Values from experiment

- GaAs (for Ag): diffusion prefactor D0 (experimental) 25 cm²/s